Reported measurements

[experimental] Ni (Fm-3m, (001) face, fcc, along [100]): Knoop hardness = 105 kgf/mm²
[experimental] Be2C: Knoop hardness = 3000 kgf/mm²